{"formula": "Sr0.6Ba0.4Nb2O6 (tetragonal 4mm, along c)", "source": "lab-measured", "static permittivity": 800}
{"formula": "Sr(Er0.5Ta0.5)O3 (ceramic, at microwave frequency)", "source": "lab-measured", "static permittivity": 27}
{"formula": "KAl3Si3O10(OH)2 (muscovite, 50 Hz to 100 MHz, 293 to 373 K)", "source": "lab-measured", "static permittivity": 7}
{"formula": "SrO (Fm-3m, NaCl type)", "source": "lab-measured", "static permittivity": 13}
{"formula": "MgO (at 100 Hz-100 MHz, 298 K)", "source": "lab-measured", "static permittivity": 9.7}
{"formula": "Na0.9Ba0.1Nb0.9Ti0.1O3 (ceramic, perovskite, 298 K)", "source": "lab-measured", "static permittivity": 1000}
{"formula": "CoNb2O6 (at 5-500 kHz, along a, 298 K)", "source": "lab-measured", "static permittivity": 18}
{"formula": "(BiFeO3)0.71(BaTiO3)0.29 (ceramic, with 1.2% MnO2 added)", "source": "lab-measured", "static permittivity": 556}